Laboratory data

As measured, NaClO3 (between phases II and IV, 443 K) is found to have a transition pressure of 2.4 GPa.
V (Im-3m, bcc, to rhombohedral, Ne pressure medium, approximate) was studied experimentally, and its transition pressure equals 60 GPa.
Ga (to Ga-V, 300 K) was studied experimentally, and its transition pressure equals 10 GPa.
HgSe (Fm-3m, NaCl type, to orthorhombic Cmcm structure (HgSe-IV)) was studied experimentally, and its transition pressure equals 28 GPa.